compound, source, heat of fusion [kJ/mol]
BeO, measured, 71.1
ZnO, measured, 70
V2O5 (orthorhombic), measured, 66.9
CaF2, measured, 29.64
BeAl2O4 (orthorhombic), measured, 175.73
SnCl2, measured, 12.76
"W (Im-3m, bcc)", measured, 52.31
KCl, measured, 26.32
La (γ), measured, 6.2
BaI2, measured, 26.53
LuF3, measured, 29.27
Sm (γ), measured, 8.619